In the laboratory, CuGaSe2 (at 2480 nm, at 0.5 eV) shows a refractive index of 2.74.

In the laboratory, Ca2MgAl2BSi4O15(OH) (at 589 nm, magnesioaxinite, natural mineral, greatest principal value) shows a refractive index of 1.668.

In the laboratory, Li1.9Al10.7O17 (β''-alumina, in the basal plane) shows a refractive index of 1.662.

According to lab measurements, K2Mg(SO4)2(H2O)6 (at 589 nm, schoenite, least principal value) has a refractive index of 1.461.

In the laboratory, SiO2 (at 589 nm, α-cristobalite, pure synthetic, along c) shows a refractive index of 1.484.

In the laboratory, BaCa2Al6Si9O30(H2O)2 (at 589 nm, armenite, least principal value) shows a refractive index of 1.551.

In the laboratory, Na6Ca(CO3)(AlSiO4)6(H2O)2 (at 589 nm, cancrinite, single listed index) shows a refractive index of 1.52.

In the laboratory, MgO (at 589 nm, periclase, synthetic) shows a refractive index of 1.738.